Reported measurements

NaCl (Fm-3m, halite, at optical frequencies) by measurement -> electronic permittivity 2.39
NaBr (Fm-3m, NaCl type) by measurement -> electronic permittivity 2.59
NaI (290 K) by measurement -> electronic permittivity 3.01
GaSb by measurement -> electronic permittivity 15.2
BaSnO3 (Pm-3m, cubic perovskite) by measurement -> electronic permittivity 3.3
SnS (orthorhombic, along b) by measurement -> electronic permittivity 16
Al0.2Ga0.8N (film, strained on GaN, along c) by measurement -> electronic permittivity 4.65
CuAl0.2Ga0.8Se2 (from reflectivity at 3000-4000 cm-1, in the basal plane) by measurement -> electronic permittivity 6.78
AlP (300 K) by measurement -> electronic permittivity 7.5
CrSi2 by measurement -> electronic permittivity 28.1
CsI (290 K) by measurement -> electronic permittivity 3.02
SiO2 (amorphous) by measurement -> electronic permittivity 2.13
Pb0.25Sn0.75Te (Fm-3m, 6.5e+20 carriers per cm³, NaCl type, p-type, Drude fit, 300 K) by measurement -> electronic permittivity 35.5
CdGeP2 (I-42d, chalcopyrite, in the basal plane) by measurement -> electronic permittivity 10.6
GeTe (2e+20 carriers per cm³) by measurement -> electronic permittivity 35
C70 (film, square of refractive index extrapolated to zero frequency, nanocrystalline film, 300 K) by measurement -> electronic permittivity 3.76
Eu2O3 (square of refractive index) by measurement -> electronic permittivity 4.45
BaO (Fm-3m, rocksalt) by measurement -> electronic permittivity 3.83
As2S3 by measurement -> electronic permittivity 7.5
NaF (table mostly at 300 K) by measurement -> electronic permittivity 1.7
GaAs (300 K) by measurement -> electronic permittivity 10.86
Bi2S3 (Pnma, orthorhombic, in the basal plane) by measurement -> electronic permittivity 9
CuInS2 (from refractive index squared, 298 K) by measurement -> electronic permittivity 6.3
SrTiO3 by measurement -> electronic permittivity 5.56